When CuO (298 K) is measured, the formation enthalpy is -37.3 kcal/mol.